How wide is the bandgap in PdPS? It's 1.4 eV. ThP is a metallic conductor, and has no bandgap.